Laboratory data

Q: What density has been measured for NaFeS2(H2O)2 (erdite)?
A: 2.3 g/cm³.

Q: What density has been measured for CaSO4 (anhydrite, pigment, from specific gravity)?
A: 2.9 g/cm³.